{"formula": "TiCl2 (298.15 K)", "source": "measured", "formation enthalpy [kJ/mol]": -515.47}
{"formula": "BaO2 (298 K)", "source": "measured", "formation enthalpy [kJ/mol]": -635.93}